Measured properties

According to lab measurements, LiCl (Fm-3m, NaCl type, 299 K) has an elastic constant C12 of 22.23 GPa.
According to lab measurements, TeO2 has an elastic constant C12 of 51.2 GPa.